Some typical values of the band gap are 0 eV for BaRh2 and 0 eV for HfRh.